Thallium lead triiodide ($E_g$ = 2.3 eV) is a semiconductor. Tl3SbS3 is known to have a band gap of around 1.8 eV.